Measured properties

[experimental] Rb2PtCl6 (298 K): formation enthalpy = -1245.6 kJ/mol
[experimental] LaMg (β-brass type, 292 K): formation enthalpy = -24.3 kJ/mol
[experimental] SiC (298 K): formation enthalpy = -72.5 kJ/mol
[experimental] AgI (298 K): formation enthalpy = -61.99 kJ/mol
[experimental] P4S7 (298 K): formation enthalpy = -257.4 kJ/mol
[experimental] RbI (Fm-3m, NaCl type, 298 K): formation enthalpy = -330.5 kJ/mol
[experimental] MnCl2(H2O)4 (P21/c, 298 K): formation enthalpy = -1703 kJ/mol
[experimental] MgH2 (298 K): formation enthalpy = -76.15 kJ/mol
[experimental] FeO(OH) (goethite): formation enthalpy = -561.9 kJ/mol
[experimental] Nb2O5: formation enthalpy = -1905.8 kJ/mol
[experimental] Cu2O (298 K): formation enthalpy = -168.06 kJ/mol
[experimental] Sb2O5 (298 K): formation enthalpy = -993.75 kJ/mol
[experimental] MnS (green, 298 K): formation enthalpy = -204.2 kJ/mol
[experimental] CeS (cubic, 298 K): formation enthalpy = -456.5 kJ/mol
[experimental] PbF2 (298 K): formation enthalpy = -663 kJ/mol
[experimental] CuO (298.15 K): formation enthalpy = -155 kJ/mol
[experimental] FeS (α, 298 K): formation enthalpy = -95.35 kJ/mol
[experimental] PbO (298 K): formation enthalpy = -215 kJ/mol
[experimental] S (monoclinic, relative to rhombic S, 298 K): formation enthalpy = 0.3 kJ/mol
[experimental] PbSe (recalculated from 473-573 K data, 298.15 K): formation enthalpy = -99.5 kJ/mol
[experimental] Tc2O7(H2O) (298 K): formation enthalpy = -1414.1 kJ/mol
[experimental] AuF3 (298 K): formation enthalpy = -348 kJ/mol
[experimental] BeH2 (amorphous): formation enthalpy = -19 kJ/mol
[experimental] FeCl3 (trigonal): formation enthalpy = -397 kJ/mol